Table 8. Bandgap of some solids
Material	Eg (eV)
BiOF	3.6
SrBi2O6	1.93
Bi2O2NCN	1.8
RuBi3	0